GaAs (at 3340 nm, r41, unclamped, Cr-doped) was studied experimentally, and its Pockels coefficient equals 1.24 pm/V.
NH4H2PO4 (point group -42m, r63, 298 K) was studied experimentally, and its Pockels coefficient equals 8.5 pm/V.
As measured, LiNbO3 (at 633 nm, r222 (r22), clamped, absolute value, congruent doped with 1.7 mol% In, 298 K) is found to have a Pockels coefficient of 4.4 pm/V.
KNbO3 (orthorhombic, r13, unclamped) was studied experimentally, and its Pockels coefficient equals 34 pm/V.
As measured, LiNbO3 (at 632.8 nm, r13, unclamped, near-stoichiometric Li/Nb=0.99) is found to have a Pockels coefficient of 10.4 pm/V.
As measured, CdS (greenockite, r33, clamped) is found to have a Pockels coefficient of 2.4 pm/V.
TeO2 (at 633 nm, paratellurite, r41, unclamped) was studied experimentally, and its Pockels coefficient equals 0.62 pm/V.
RbTiOAsO4 (at 633 nm, r33) was studied experimentally, and its Pockels coefficient equals 40.5 pm/V.
BaTiO3 (tetragonal, point group 4mm, r13, 303 K) was studied experimentally, and its Pockels coefficient equals 8 pm/V.
Sr0.75Ba0.25Nb2O6 (at 633 nm, 4mm, r51, unclamped) was studied experimentally, and its Pockels coefficient equals 40 pm/V.
As measured, SiO2 (α-quartz, r11) is found to have a Pockels coefficient of 0.47 pm/V.
As measured, ZnS (at 633 nm, hexagonal, r33, high frequency (clamped)) is found to have a Pockels coefficient of 1.8 pm/V.
ZnTe (F-43m, zincblende, r41) was studied experimentally, and its Pockels coefficient equals 4.45 pm/V.
As measured, LiTaO3 (at 633 nm, r33, unclamped) is found to have a Pockels coefficient of 33 pm/V.
Ba2NaNb5O15 (at 633 nm, r42, unclamped (low frequency)) was studied experimentally, and its Pockels coefficient equals 92 pm/V.
As measured, LiInS2 (at 1064 nm, r23, unclamped, 298 K) is found to have a Pockels coefficient of 0.42 pm/V.